Table 2. Gap of some solids
Material	E_g (eV)
BaSi2O2N2	6.6
CaAlSiN3	4.91